Researchers measured W (polycrystal, metal wire) and found that its density is 19.4 g/cm³.